Laboratory data

compound & method & cohesive energy [kcal/mol] \\
\hline
Ag (heat of sublimation at 0 K, 0 K) & experiment & 68 \\
Cs (298 K) & experiment & 19 \\
NaI & experiment & 121 \\
Sb (heat of atomization) & experiment & 61 \\
Cs2S (experimental atomization energy per formula unit) & experiment & 189 \\
Mg (heat of atomization at 298 K, 298 K) & experiment & 36 \\
Ga (enthalpy of atomisation at 298 K, 298 K) & experiment & 65 \\
C (diamond) & experiment & 170 \\
Yb (enthalpy of sublimation at 298 K, 298 K) & experiment & 36 \\
Cs (sublimation enthalpy at 298 K, 298 K) & experiment & 19 \\
Ni (enthalpy of atomization at 300 K, 300 K) & experiment & 102 \\
Th (enthalpy of sublimation) & experiment & 138 \\